Table 6. Bandgap of some solids
Material	$E_g$ (eV)
Ag₂GeO₃	1.8
Sb₅O₇I	3.3